Measured properties

composition & method & bond length [Å] \\
\hline
Bi1.8Ce0.2Mo3O12 (powder, ordered defect scheelite, Mo(2)-O(8) bond, longest of five, for Mo-O) & experiment & 2.23 \\
K2Pt(CN)4Cl0.32(H2O)3 (Pt-Pt spacing along chain, for Pt-Pt) & experiment & 2.88 \\
SiI4 (for Si-I) & experiment & 2.45 \\
ThO2 (CaF2 type, for Th-O) & experiment & 2.424 \\
V7O13 (mean in octahedron 1 (V1-V2), for V-O) & experiment & 1.964 \\
BaTiO3 (high-temperature phase, for Ba-O) & experiment & 2.83 \\
SrTaO2N (I4/mcm, powder, tetragonal perovskite, mixed O/N site, four of six bonds, for Ta-(O,N)) & experiment & 2.019 \\
Fe2SiO4 (Pnma, olivine, mean over SiO4 tetrahedron, for Si-O, 297 K) & experiment & 1.628 \\
ThS (Fm-3m, NaCl type (B1), for Th-S) & experiment & 2.842 \\
Co (hexagonal, for Co-Co) & experiment & 2.505 \\
Co(OH)2 (CdX2 type, for Co-O) & experiment & 2.1 \\
Se (Fd-3m, film, diamond structure, for Se-Se) & experiment & 2.615 \\
RuAs2 (Pnnm, marcasite/loellingite type, for As-As, 298 K) & experiment & 2.475 \\
Ni2SiO4 (liebenbergite (olivine), mean over SiO4 tetrahedron, for Si-O) & experiment & 1.638 \\
ZrO2 (P42/nmc, tetragonal, shorter of two Zr-O distances, extrapolated to 0 K, for Zr-O) & experiment & 2.05 \\
GaN (F-43m, zincblende, for Ga-N) & experiment & 1.96 \\
Cu(NH3)4(CuBr2)2 (Cu(I) in CuBr2 chain, for Cu-Br) & experiment & 2.503 \\
Cu(NH3)4PtCl4 (P4/mnc, Millon's salt, for Pt-Cl) & experiment & 2.298 \\
Bi4Se3 (within Bi2 double layer, for Bi-Bi) & experiment & 3.04 \\
MgI2 (for Mg-I) & experiment & 2.94 \\
TlBaLaCuO5 (in-plane Cu-O bond, for Cu-O, in the basal plane) & experiment & 1.925 \\
UW4C4 (P4/m, for U-C) & experiment & 2.47 \\
Pr (hexagonal (α), for Pr-Pr) & experiment & 3.662 \\
NiI2 (CdX2 type (layered), for Ni-I) & experiment & 2.74 \\
CaFe3Si2O8(OH) (P21/c, ilvaite, monoclinic, average over Fe(A1) octahedron, Fe2+, for Fe-O) & experiment & 2.103 \\
MnCl2(H2O)2 (shortest of several Mn-Cl distances, for Mn-Cl) & experiment & 2.515 \\
CoSiO3 (orthopyroxene, mean of six, M2 site, for Co-O) & experiment & 2.182 \\
BeS (for Be-S) & experiment & 2.1 \\
Sr (Im-3m, bcc, for Sr-Sr) & experiment & 4.2 \\
(NH4)6(AuCl4)3Ag2Cl5 (Immm, terminal Cl, for Ag-Cl) & experiment & 2.46 \\
BaS (Fm-3m, rock-salt, for Ba-S) & experiment & 3.194 \\
Sr2UO5 (P21/c, monoclinic, shortest U-O bond, at U(2), for U-O) & experiment & 1.986 \\